compound	unit cell (lab-measured)
Sb2Te3 (R-3m, approximate, hexagonal cell)	a = 4.27 Å, c = 30.4 Å
Li4HgSn2Se7 (monoclinic)	a = 18.286 Å, b = 7.197 Å, c = 10.809 Å
Ca0.8Sr0.2AlSiN3 (orthorhombic)	c = 5.084 Å
AgGaGe2Se6	a = 12.497 Å, b = 23.905 Å, c = 7.142 Å
SiO2 (quartz)	a = 4.89 Å, c = 5.38 Å
ErB66 (Fm-3c, YB66 type, single-phase sample)	a = 23.438 Å
(ZrO2)0.97(Y2O3)0.03 (P42/nmc, tetragonal, fluorite-type non-primitive cell, 298 K)	c = 5.175 Å
LaSi2 (tetragonal)	a = 4.281 Å, c = 13.75 Å
YBa2Cu3O6.95 (film, c-oriented on MgO, oxygen content inferred from c)	c = 11.69 Å
VN (Fm-3m, NaCl type)	a = 4.128 Å
Fe3O4 (spinel, 293 K)	a = 8.39 Å
Nb3Au0.5Sn0.5 (Pm-3n, powder, Cr3Si type (cP8), annealed at 800 C)	a = 5.25 Å
Ti3Sn (P63/mmc, D0_19, Ni3Sn type)	a = 5.916 Å, c = 4.764 Å
NH4MgF3 (Pm-3m, cubic perovskite, 298 K)	a = 4.056 Å
Mn1.56Zn0.96Sn0.48O4 (I41/amd, hausmannite type, quenched from 1100 C)	c = 9.021 Å
La3Pd5Si	a = 13.136 Å, b = 7.436 Å, c = 7.65 Å